Experimental results

In the laboratory, ZrS3 (P21/m, ZrSe3 type, indirect, wavelength modulated reflectance) shows a band gap of 2.0 eV.
According to lab measurements, GaAs (direct) has a band gap of 1.43 eV.
According to lab measurements, B (polycrystal, thermal gap from intrinsic conduction, vacuum-purified, hot-pressed or sintered, resistance versus temperature, 500 to 1000 K) has a band gap of 1.45 eV.
In the laboratory, CuIn3Se5 shows a band gap of 1.3 eV.
According to lab measurements, FeSi2 (β, direct, approximate) has a band gap of 0.85 eV.
According to lab measurements, Si3N4 (amorphous, 300 K) has a band gap of 4.7 eV.
In the laboratory, SiC (F-43m, 3C, indirect) shows a band gap of 2.4 eV.
According to lab measurements, GaSb (F-43m, zincblende, direct, 0 K) has a band gap of 0.81 eV.
According to lab measurements, Sb2Se3 (orthorhombic) has a band gap of 1.1 eV.
According to lab measurements, SiC (F-43m, 3C, indirect, approximate value) has a band gap of 2.3 eV.
In the laboratory, InP (cubic, 298 K) shows a band gap of 1.26 eV.
In the laboratory, AlSb (approximate value) shows a band gap of 1.6 eV.
In the laboratory, Sc2O3 shows a band gap of 6.3 eV.
In the laboratory, B6P (R-3m, indirect, 300 K) shows a band gap of 3.3 eV.
In the laboratory, CdTe (direct, 77 K) shows a band gap of 1.58 eV.
In the laboratory, CuInSe2 (I-42d, chalcopyrite) shows a band gap of 1.0 eV.
According to lab measurements, K2Hg3Ge2S8 (β, monoclinic) has a band gap of 2.7 eV.
According to lab measurements, KFeS2 has a band gap of 0.35 eV.
In the laboratory, Sr2MnGe2OS6 (tetragonal) shows a band gap of 3.51 eV.
In the laboratory, ZnP2 (β, direct, forbidden transition, E perpendicular to c, optical absorption) shows a band gap of 1.6 eV.
In the laboratory, InSb (direct at Gamma, 0 K) shows a band gap of 0.24 eV.
In the laboratory, GaSb (low temperature implied) shows a band gap of 0.81 eV.
In the laboratory, LiNbO3 shows a band gap of 3.2 eV.
According to lab measurements, InSb (thermal gap, extrapolated to 0 K, 0 K) has a band gap of 0.23 eV.